Experimental results

compound & method & Vickers hardness [GPa] \\
\hline
WC (hexagonal, approximate, microhardness, 1273 K) & experiment & 12 \\
TiC (Fm-3m, (001) face, rocksalt, along [100], 298 K) & experiment & 25.92 \\
Ba & experiment & 0.042 \\
UN & experiment & 8 \\
MgAl2O4 (Fd-3m, ceramic, spinel) & experiment & 15 \\
ZrB2 (ceramic, over 98% dense, 298 K) & experiment & 14.7 \\
PbS (polycrystal) & experiment & 0.72 \\
SiC (ceramic, 0.5 wt% B4C-2 wt% C additive, hot pressed 2200 C, mixed polytypes) & experiment & 25.6 \\